Reported measurements

Researchers measured C (graphite, for C, 2270 to 2620 K) and found that its diffusion prefactor D0 is 10 cm²/s. Researchers measured NaCl (saturation value, fully associated complexes; simultaneous with Pb, for Cd, 620 to 842 K) and found that its diffusion prefactor D0 is 0.0036 cm²/s. When Au (fcc, for Au, 1031 to 1333 K) is measured, the diffusion prefactor D0 is 0.084 cm²/s. Researchers measured KBr (for H2O, 453 to 873 K) and found that its diffusion prefactor D0 is 7.7 cm²/s. Researchers measured MgO (lattice diffusion, for O) and found that its diffusion prefactor D0 is 2.5e-06 cm²/s. Researchers measured CdTe (condition labelled II, undefined, for Te, 773 to 1073 K) and found that its diffusion prefactor D0 is 0.00017 cm²/s. Researchers measured Fe (α, interdiffusion, 0.6-4.6 at.% As, for As, 1223 to 1653 K) and found that its diffusion prefactor D0 is 4.3 cm²/s. When Si (interstitial, for Li) is measured, the diffusion prefactor D0 is 0.002 cm²/s. Researchers measured Fe (for Mn, 973 to 1033 K) and found that its diffusion prefactor D0 is 1.5 cm²/s. Researchers measured Fe (fcc, for Fe) and found that its diffusion prefactor D0 is 0.5 cm²/s. Researchers measured Ni0.948Nb0.052 (for Ni, 1303 to 1503 K) and found that its diffusion prefactor D0 is 0.2 cm²/s. Researchers measured CuZn (β, ordered, 45.65-48.1 at.% Zn, curved Arrhenius plot, linear approximation, for Cu, 537 to 653 K) and found that its diffusion prefactor D0 is 80 cm²/s. When Cu (for O, 830 to 1280 K) is measured, the diffusion prefactor D0 is 0.0097 cm²/s. When PbS (stoichiometric (n = p), sulfur vapour, for Pb, 773 to 1073 K) is measured, the diffusion prefactor D0 is 8.6e-05 cm²/s. Researchers measured PbS (for S, 773 to 1023 K) and found that its diffusion prefactor D0 is 6.8e-05 cm²/s. Researchers measured Fe (Im-3m, bcc, for O) and found that its diffusion prefactor D0 is 0.037 cm²/s. Researchers measured Fe (Im-3m, polycrystal, α, paramagnetic, for Nb, 1059 to 1162 K) and found that its diffusion prefactor D0 is 50 cm²/s. When Fe0.9165Si0.0835 (for Si) is measured, the diffusion prefactor D0 is 1.8 cm²/s. Researchers measured Cr0.1Ni0.9 (polycrystal, for Ni, 1313 to 1548 K) and found that its diffusion prefactor D0 is 3.3 cm²/s. Researchers measured Cu2O (bulk, at 1 atm O2; scales as pO2(atm)^0.48, for O, 985 to 1373 K) and found that its diffusion prefactor D0 is 0.0022 cm²/s. Researchers measured Zr (Im-3m, polycrystal, β, for P, 1223 to 1473 K) and found that its diffusion prefactor D0 is 0.33 cm²/s. When Fe (α, for N) is measured, the diffusion prefactor D0 is 0.0077 cm²/s. When V (for Fe, 1688 to 2090 K) is measured, the diffusion prefactor D0 is 274 cm²/s. When Si (intrinsic diffusion, with Q = 4.08 eV, for As) is measured, the diffusion prefactor D0 is 24 cm²/s. Researchers measured Cu (for Ge, 975 to 1288 K) and found that its diffusion prefactor D0 is 0.4 cm²/s. When CdTe (Bridgman grown, independent of Cd vapour pressure, for Co) is measured, the diffusion prefactor D0 is 3.8e-08 cm²/s. Researchers measured Tl (Im-3m, β, for Tl, 510 to 550 K) and found that its diffusion prefactor D0 is 0.42 cm²/s.